Some typical values of the bandgap are 0 eV for LaGa2 and 0 eV for LaPdSi3.